Reported measurements

[measured] SrFe4Cr8O19 (4f1 site, paramagnetic, for Fe, 295 K): quadrupole splitting = 0.36 mm/s
[measured] AuCl (for Au, 4.2 K): quadrupole splitting = 4.6 mm/s
[measured] Fe(BF4)2(H2O)6 (for Fe, 100 K): quadrupole splitting = 3.45 mm/s
[measured] Al65Cu20Fe15 (film, icosahedral quasicrystal, effective value, sputtered and annealed at 600 C, for Fe, 298 K): quadrupole splitting = 0.38 mm/s
[measured] FeOOH (Pnma, powder, goethite, average of distribution, paramagnetic state, for Fe, 400 K): quadrupole splitting = 0.488 mm/s
[measured] FeCl2(H2O) (for Fe, 298 K): quadrupole splitting = 2.03 mm/s
[measured] Mg5.7Fe1.3Si8O22(OH)2 (amphibole, octahedral Fe2+, area fraction 0.07, for Fe, 298 K): quadrupole splitting = 2.76 mm/s
[measured] GdAlO3 (ground-state splitting, 86.5 keV transition, above Néel temperature, for Gd): quadrupole splitting = 2.88 mm/s
[measured] Fe5(PO3OH)2(PO4)2(H2O)4 (powder, hureaulite, Fe(2) site, for Fe, 295 K): quadrupole splitting = 1.285 mm/s
[measured] KFeF4 (for Fe, 298 K): quadrupole splitting = 1.46 mm/s
[measured] (Fe0.3Cr0.7)2O3 (Fe3+, for Fe): quadrupole splitting = 0.1 mm/s
[measured] Te (for Te, 86 K): quadrupole splitting = 7.4 mm/s
[measured] Fe2O3 (R-3c, hematite, for Fe, 4.2 K): quadrupole splitting = 0.398 mm/s
[measured] Sn3F8 (Sn(IV) site, for Sn): quadrupole splitting = 0.51 mm/s
[measured] AuSe (powder, β, Au(III) site, side-by-side doublet fit, minor α-AuSe and Au impurity, for Au): quadrupole splitting = 3.24 mm/s
[measured] Fe9O3(Si6O17)(OH)5 (P21/c, deerite, Fe3+, inner doublet; natural sample, minor Mg, Al, for Fe, 77 K): quadrupole splitting = 0.51 mm/s